Measured properties

Bi2Sr2CaCu2O8.23 (Bi-2212) | measured | superconducting temperature 70 K
Ga (zero field) | measured | superconducting temperature 1.103 K
TaN (ε) | measured | superconducting temperature 1.8 K
Cu1.8Mo6S8 (Mo6PbS8 type) | measured | superconducting temperature 10.8 K
V3Si (A15) | measured | superconducting temperature 17 K
YbBa2Cu3O7 (orthorhombic YBa2Cu3O7 type, resistive midpoint, oxygen content 7-y) | measured | superconducting temperature 87 K
Mo0.220Re0.177Ru0.200Ir0.191Pt0.212 (P63/mmc, hcp) | measured | superconducting temperature 1.06 K
Nb3Sn (Pm-3n, A15) | measured | superconducting temperature 18 K
Nb3Ge (Pm-3n, film, A-15, before irradiation) | measured | superconducting temperature 22 K
Sn1.2Mo6Se8 (hR15) | measured | superconducting temperature 6.8 K
Mo0.2Re0.2Ru0.2Ir0.2Pd0.2 (hcp) | measured | superconducting temperature 1.61 K
SeTh (Fm-3m, B1) | measured | superconducting temperature 1.7 K